[experimental] Se (amorphous, isothermal derivative of adiabatic modulus, 298 K): pressure derivative of the bulk modulus = 8.5